When Sm4Si2O7N2 is measured, the monoclinic angle β is 111.1 °.

Researchers measured Na2CO3 (β, 713 K) and found that its monoclinic angle β is 96.7 °.

When ZnTe(N2H4)2 (α) is measured, the monoclinic angle β is 101.3 °.

When Ni3Sn2S2 (monoclinic) is measured, the monoclinic angle β is 124.55 °.

Researchers measured Ta2Rb2H(PO4)2(P5O16) and found that its monoclinic angle β is 95.63 °.

Researchers measured Yb2Si2O7 (keiviite-(Yb), thortveitite type, natural mineral, some Y substitution) and found that its monoclinic angle β is 102.11 °.

Researchers measured Ca2SiO4 (larnite, β, 298 K) and found that its monoclinic angle β is 94.55 °.

When PbCuAs2O7 is measured, the monoclinic angle β is 91.61 °.

When Fe7SiO10 (iscorite) is measured, the monoclinic angle β is 98 °.

Researchers measured Ca3Si2O4(OH)6 (afwillite) and found that its monoclinic angle β is 98.4 °.

When Li2ZrO3 is measured, the monoclinic angle β is 112.8 °.

When AgO (powder, 9 K) is measured, the monoclinic angle β is 107.66 °.

Researchers measured Na3CaPSiO7 (clinophosinaite, natural, Yukspor specimen) and found that its monoclinic angle β is 92 °.

Researchers measured NSSb2F11 (121.5 K) and found that its monoclinic angle β is 92.88 °.

When SrIrO3 (polycrystal, monoclinic distortion of hexagonal BaTiO3 structure) is measured, the monoclinic angle β is 93.26 °.

When ZnTh(NO3)6(H2O)8 is measured, the monoclinic angle β is 97 °.